By experiment, one obtains for Ga2Se3 (β (vacancy-ordered), average of exciton and PL peak shifts, exciton absorption and photoluminescence) a temperature slope of the gap of -0.5 meV/K. By experiment, one obtains for Hg0.557Cd0.443Te (from intrinsic absorption spectra, optical absorption, 4.2 to 300 K) a temperature slope of the gap of 0.05 meV/K. Measurements on EuS (absorption threshold, above the magnetic ordering region, optical absorption) yield a temperature slope of the gap of -0.17 meV/K. By experiment, one obtains for B (film, optical edge shift, layer made from B2H6, photoconductivity spectral edge, 297 to 541 K) a temperature slope of the gap of -0.35 meV/K. Measurements on CdS (linear temperature dependence) yield a temperature slope of the gap of -0.52 meV/K. By experiment, one obtains for Mg2Sn a temperature slope of the gap of -0.32 meV/K. By experiment, one obtains for SbSeBr a temperature slope of the gap of -0.72 meV/K. Measurements on GaP yield a temperature slope of the gap of -0.37 meV/K. By experiment, one obtains for SbSeI (optical transmission, 120 to 290 K) a temperature slope of the gap of -0.7 meV/K. Measurements on CdSnAs2 (photoconductivity, 300 K) yield a temperature slope of the gap of -0.23 meV/K. By experiment, one obtains for Ga0.47In0.53As (direct gap, derivative of Varshni fit, 298 K) a temperature slope of the gap of -0.37 meV/K. Measurements on PbSe (shift of absorption edge, linear up to about 450 K, optical absorption) yield a temperature slope of the gap of 0.4 meV/K.